Values from experiment

BiOI (powder, Bi 4f5/2, Bi3+ component, microplates, for Bi) | measured | core-level binding energy 165 eV
KNiF3 (2p3/2, charging-corrected, relative to vacuum, for K) | measured | core-level binding energy 297.7 eV